In the laboratory, ZnCl2 shows a melting point of 316 °C.